P (black phosphorus, cyclotron mass, field perpendicular to bc plane, 1.3-3.2 meV) by measurement -> electron mass 0.1 m_e
CdSe (P63mc, wurtzite, transverse) by measurement -> electron mass 0.12 m_e
GaAs by measurement -> electron mass 0.06 m_e
InSb (band edge, extracted from degenerate n-type samples) by measurement -> electron mass 0.016 m_e
AlAs (X-point minimum, approximate, transverse) by measurement -> electron mass 0.19 m_e
SiC (R3m, 15R, n-type, 1E18-1E19 cm-3, longitudinal, 300 K) by measurement -> electron mass 0.53 m_e
HgTe (bulk, approximate value) by measurement -> electron mass 0.03 m_e
AlAs (cubic, X valley, low temperature, longitudinal) by measurement -> electron mass 0.97 m_e